| compound | ferroelectric Curie temperature [°C], experimental |
|---|---|
| PbZrO3 (intermediate ferroelectric phase to cubic paraelectric; antiferroelectric below 222 C) | 235 |